Laboratory data

According to lab measurements, Hf (P63/mmc, hcp, approximate value) has a Vickers hardness of 200 kgf/mm².
According to lab measurements, Rh (polycrystal, annealed at 900 C) has a Vickers hardness of 120 kgf/mm².
In the laboratory, HfC (microhardness, HV 0.05 load) shows a Vickers hardness of 2600 kgf/mm².
According to lab measurements, TiN (fcc) has a Vickers hardness of 1994 kgf/mm².
In the laboratory, Sb2Te3 (R-3m, tellurantimony, 25 g load, natural mineral) shows a Vickers hardness of 49.8 kgf/mm².
According to lab measurements, U (β, approximate, just above α-β transition, 941 K) has a Vickers hardness of 30 kgf/mm².
According to lab measurements, GeSe (microhardness, 50-100 g load, 298 K) has a Vickers hardness of 86 kgf/mm².
In the laboratory, ZrB2 (ceramic, hot-pressed commercial product, ZrB2 main component, density 5.80 g/cm3) shows a Vickers hardness of 1600 kgf/mm².
In the laboratory, Pt (99.9% purity, 773 K) shows a Vickers hardness of 50 kgf/mm².
According to lab measurements, VC (film) has a Vickers hardness of 3000 kgf/mm².
In the laboratory, CuFe2S3 (cubanite, mean of range 150-260) shows a Vickers hardness of 218 kgf/mm².
According to lab measurements, Ti0.6Nb0.4 (annealed and quenched, read from smoothed curve) has a Vickers hardness of 160 kgf/mm².
In the laboratory, Si3N4 (ceramic, HV1, hot-pressed) shows a Vickers hardness of 1600 kgf/mm².
In the laboratory, Tm shows a Vickers hardness of 48 kgf/mm².
According to lab measurements, Zr2Rh (as-cast, 33.3 at% Rh) has a Vickers hardness of 440 kgf/mm².
According to lab measurements, B4C (ceramic, 2.5 kgf load) has a Vickers hardness of 2800 kgf/mm².
According to lab measurements, Ag (soft) has a Vickers hardness of 26 kgf/mm².
According to lab measurements, Sn has a Vickers hardness of 7 kgf/mm².
In the laboratory, Pt (film, molten-salt electroplated, annealed at 800 C) shows a Vickers hardness of 48 kgf/mm².
According to lab measurements, Mo0.9751Ir0.0249 (186 K) has a Vickers hardness of 472 kgf/mm².
According to lab measurements, Ta (99.98% pure) has a Vickers hardness of 70 kgf/mm².
According to lab measurements, HfN (bulk) has a Vickers hardness of 1600 kgf/mm².
In the laboratory, Fe77.5Si10B12.5 (amorphous, melt-spun wire) shows a Vickers hardness of 935 kgf/mm².
According to lab measurements, Cu (film, electrodeposited, acid electrolyte, dislocation density 8e10 cm-2) has a Vickers hardness of 160 kgf/mm².